Reported measurements

By experiment, one obtains for BeO (ceramic, not fully dense, 2.84 g/cm3) a shear modulus of 143 GPa.
Measurements on Tm (P63/mmc, hcp, 300 K) yield a shear modulus of 30.5 GPa.
By experiment, one obtains for CaCO3 (aragonite, isotropic polycrystalline average) a shear modulus of 38.8 GPa.
By experiment, one obtains for Al (refined aluminium) a shear modulus of 25 GPa.